Reported measurements

Pd (293 K) | measured | density 11.8 g/cm³